AgI (wurtzite) is characterized by an energy gap of 3.0 eV.

YbAgGe has no energy gap: it is a metal.